Laboratory data

## Na5B2P3O13
Lab-measured results
unit cell: a = 6.71 Å, b = 11.62 Å, c = 7.69 Å

## Ca (Im-3m, γ, bcc, 773 K)
Lab-measured results
unit cell: a = 4.49 Å

## SiC (87R, hexagonal axes)
Lab-measured results
unit cell: a = 3.07 Å, c = 218.66 Å

## SrMoO4 (I41/a, powder, scheelite, 923 K)
Lab-measured results
unit cell: a = 5.43 Å, c = 12.19 Å

## BaO2(H2O2)2 (γ)
Lab-measured results
unit cell: a = 16.84 Å, b = 6.41 Å, c = 8.01 Å

## Cs2NaYbCl6 (Fm-3m, cubic elpasolite, 10 K)
Lab-measured results
unit cell: a = 10.59 Å

## CuSO4(H2O)5 (chalcanthite)
Lab-measured results
unit cell: a = 7.16 Å, b = 10.69 Å, c = 5.96 Å

## K7Pu6F31 (R-3, Na7Zr6F31 type)
Lab-measured results
unit cell: a = 14.93 Å, c = 10.28 Å

## Ba2SnTe5 (monoclinic)
Lab-measured results
unit cell: a = 9.68 Å, b = 13.17 Å, c = 27.6 Å

## SiO2 (seifertite)
Lab-measured results
unit cell: a = 4.1 Å, b = 5.05 Å, c = 4.49 Å

## Nb3Sn
Lab-measured results
unit cell: a = 5.29 Å

## Sn24P19.3Cl0.5I7.5 (clathrate-I)
Lab-measured results
unit cell: a = 10.94 Å

## EuGaO3 (orthorhombic perovskite, Pbnm)
Lab-measured results
unit cell: a = 5.35 Å, b = 5.53 Å, c = 7.63 Å

## Mn2Au (I4/mmm, MoSi2 type)
Lab-measured results
unit cell: a = 3.34 Å, c = 8.58 Å

## PbGa6Te10 (rhombohedral)
Lab-measured results
unit cell: a = 14.46 Å

## Cu2S (low chalcocite, pseudo-orthorhombic cell of monoclinic structure)
Lab-measured results
unit cell: a = 11.92 Å, c = 13.44 Å

## (NH4)2Zn(SO4)2(H2O)6 (monoclinic)
Lab-measured results
unit cell: a = 9.22 Å, b = 12.5 Å, c = 6.24 Å

## SbTaO4 (stibiotantalite)
Lab-measured results
unit cell: a = 5.54 Å, b = 11.81 Å, c = 4.91 Å

## RbFeF4 (α, orthorhombic, 298 K)
Lab-measured results
unit cell: c = 6.28 Å

## Mg2(UO2)(CO3)3(H2O)18 (bayleyite)
Lab-measured results
unit cell: a = 26.65 Å, b = 15.3 Å, c = 6.53 Å

## Zn0.27Fe2.73O4.365 (γ, cation-deficient spinel)
Lab-measured results
unit cell: a = 8.37 Å

## NaCl (halite)
Lab-measured results
unit cell: a = 5.64 Å

## SmCo2B2 (I4/mmm, 298 K)
Lab-measured results
unit cell: c = 9.67 Å

## Rh9As7 (hexagonal superstructure)
Lab-measured results
unit cell: a = 27.12 Å, c = 3.51 Å